Experimental results

Ca2AlMnO5 (brownmillerite) by measurement -> unit cell a = 5.463 Å, b = 14.953 Å, c = 5.231 Å